Reported measurements

| formula | unit cell, measured |
|---|---|
| Hf5Ge3 (P63/mcm, hexagonal) | a = 7.88 Å, c = 5.53 Å |
| TeI (β) | a = 15.38 Å, b = 4.18 Å, c = 11.99 Å |
| Cu1.5Zn1.5TeO6 (cubic) | a = 9.56 Å |
| MgO | a = 4.21 Å |